Reported measurements

In the laboratory, NaBeSi3O7(OH) (Pnma, at 589 nm, epididymite, optically negative sample, greatest principal value) shows a refractive index of 1.544.
In the laboratory, CaSiO3 (at 589 nm, pseudowollastonite (α), least principal value) shows a refractive index of 1.61.
According to lab measurements, LiFe(PO4)(OH) (at 589 nm, tavorite, mean index, natural mineral, minor Mn) has a refractive index of 1.807.
In the laboratory, Al2.25Si0.75O4.875 (at 589 nm, mullite (3:2), greatest principal value) shows a refractive index of 1.654.